Ni13P3Sn8 (T4, triclinic Ni13P3Sn8 type) | experimental | unit cell c = 13.494 Å
Sn2B3O6(OH) | experimental | unit cell a = 4.435 Å, b = 11.025 Å, c = 13.964 Å
SrHCl (P4/nmm, PbFCl type) | experimental | unit cell a = 4.092 Å, c = 6.947 Å
Ag2AsS2 (dervillite) | experimental | unit cell a = 6.833 Å, b = 12.932 Å, c = 9.638 Å
PbWO4 (raspite) | experimental | unit cell b = 5 Å, c = 5.58 Å
Pb2P2S6 (monoclinic) | experimental | unit cell a = 6.6 Å
YBa2Cu4O8 (approximate value) | experimental | unit cell c = 27 Å
Ba4C60 (body-centred orthorhombic) | experimental | unit cell a = 11.61 Å, b = 11.235 Å, c = 10.883 Å
MgHg (Pm-3m, CsCl type) | experimental | unit cell a = 3.44 Å
O2 (Pm-3n, γ, just below melting, -218.79 C) | experimental | unit cell a = 6.83 Å
MgSO4(H2O)4 (starkeyite) | experimental | unit cell a = 5.92 Å, b = 13.6 Å, c = 7.91 Å
Ni5(OH)4(AsO4)2 (reppiaite type) | experimental | unit cell a = 9.291 Å, b = 9.008 Å, c = 5.149 Å
Al2O3 (ε) | experimental | unit cell a = 7.95 Å
YbCl2 (SrI2 type) | experimental | unit cell b = 6.948 Å
YPO4 (I41/amd, xenotime, zircon type) | experimental | unit cell a = 6.88 Å, c = 5.98 Å
Co21Cr2B6 (Fm-3m, Cr23C6 type (tau)) | experimental | unit cell a = 10.471 Å
Bi7Fe2Ti2O17Br (powder, orthorhombic Sillén–Aurivillius) | experimental | unit cell a = 5.501 Å, b = 5.478 Å, c = 26.592 Å
Sr2ScSbO6 (tetragonal) | experimental | unit cell a = 8.019 Å, c = 8.063 Å
PbO2 | experimental | unit cell a = 4.95 Å
K2Ca(CO3)2 (P63/mmc, fairchildite) | experimental | unit cell a = 5.272 Å, c = 13.28 Å
Pr2Fe14B | experimental | unit cell a = 8.81 Å, c = 12.27 Å
CaAl2Si2O8 (anorthite) | experimental | unit cell a = 8.21 Å, b = 12.95 Å, c = 14.16 Å
KAlSi3O8 (orthoclase) | experimental | unit cell a = 8.562 Å, b = 12.996 Å, c = 7.193 Å
Au0.74Zn0.26 (powder, α1, faulted L1_2-type) | experimental | unit cell a = 4.019 Å, c = 4.094 Å
BaBi3Ti2NbO12 | experimental | unit cell c = 33.7 Å
Ag3Ga (γ, phase stable below about 440 C) | experimental | unit cell a = 7.8 Å
Fe2B2Gd (I4/mmm, CeAl2Ga2 type) | experimental | unit cell a = 3.558 Å, c = 9.507 Å
Sn3(OH)2OSO4 (orthorhombic) | experimental | unit cell a = 4.983 Å
Ge11Sb2Te14 (cubic) | experimental | unit cell a = 5.979 Å
NaB15 (non-standard setting Imam) | experimental | unit cell a = 5.847 Å, b = 8.415 Å, c = 10.298 Å
O2 (R-3m, β, 38 K) | experimental | unit cell a = 3.307 Å, c = 11.256 Å
NaTaO3 (Pm-3m, cubic perovskite type (E21)) | experimental | unit cell a = 3.89 Å